Experimental results

- NaCN (298 K): formation enthalpy (measured) -89.79 kJ/mol
- CaAl2Si2O8 (anorthite, 298.15 K): formation enthalpy (measured) -4229.1 kJ/mol